## YbRh3B2 (ErIr3B2 type)
Experimental results
monoclinic angle β: 90.9 °

## ZrSe3 (monoclinic)
Experimental results
monoclinic angle β: 97.5 °

## K4Ge4Se10 (monoclinic, second modification, 100 K)
Experimental results
monoclinic angle β: 94.508 °

## K4Ti3S14 (113 K)
Experimental results
monoclinic angle β: 112.2 °